Measured properties

[lab-measured] FeCo (bcc): Curie temperature = 1256 K
[lab-measured] Fe3GeTe2 (film, exfoliated bilayer): Curie temperature = 180 K
[lab-measured] Fe0.7Al0.3 (Fm-3m, D03, approximate value, ordered alloy): Curie temperature = 500 K
[lab-measured] Nd0.5Ba0.5CoO3 (disordered perovskite): Curie temperature = 130 K
[lab-measured] CdCr2Se4 (film, 1e+18 carriers per cm³, spinel, n-type epilayer on GaAs or GaP): Curie temperature = 132 K
[lab-measured] Er0.088Ho0.912Rh4B4 (polycrystal): Curie temperature = 6.2 K
[lab-measured] Fe3O4 (approximate): Curie temperature = 860 K
[lab-measured] CeCl3(H2O)7 (approximate): Curie temperature = 0.07 K